Reported measurements

As measured, SiC (F-43m, 3C) is found to have a linear thermal expansion coefficient of 3.8 10⁻⁶/K. AlSb (polycrystal, 345 K) was studied experimentally, and its linear thermal expansion coefficient equals 4.4 10⁻⁶/K.